| formula | density [g/cm³], experimental |
|---|---|
| Sb (printed as specific gravity) | 6.7 |
| NaCl (600 K) | 2.1 |
| CdGeAs2 (chalcopyrite) | 5.6 |
| Al2Si2O5(OH)4 (kaolinite, 298 K) | 2.6 |
| Mg (hcp, 673 K) | 1.7 |
| Cu2MgSn3S8 (powder, cubic, calculated from X-ray cell) | 4.5 |
| As (γ, yellow, cubic, 293 K) | 2 |
| Nb5Si3 (α) | 7.2 |